Q: What melting point has been measured for CaB6 (approximate)?
A: 2370 K.

Task: give the experimental result for TiN.
Answer: melting point 3480 K

Task: give the experimental result for CaC2 (cubic).
Answer: melting point 2430 K

Task: give the experimental result for AgNO3.
Answer: melting point 484 K

Q: What melting point has been measured for Te2Br?
A: 497 K.

Task: give the experimental result for SmTe (cubic, column does not distinguish melting from decomposition).
Answer: melting point 2190 K

Task: give the experimental result for HfO2.
Answer: melting point 3110 K

Q: What melting point has been measured for H2 (solid, triple point)?
A: 14 K.

Q: What melting point has been measured for BaPb3?
A: 890 K.

Q: What melting point has been measured for Nb2O5 (α)?
A: 1780 K.

Q: What melting point has been measured for TlBr0.4Cl0.6 (Pm-3m, CsCl type)?
A: 696 K.

Q: What melting point has been measured for U (cubic)?
A: 1410 K.

Q: What melting point has been measured for CoCl2 (CdCl2 type)?
A: 1010 K.

Task: give the experimental result for TaB2.
Answer: melting point 3270 K

Q: What melting point has been measured for Li2CO3?
A: 1010 K.

Task: give the experimental result for AsF3.
Answer: melting point 266 K